composition & method & unit cell \\
\hline
K6C60 (Im-3, bcc) & experiment & a = 11.39 Å \\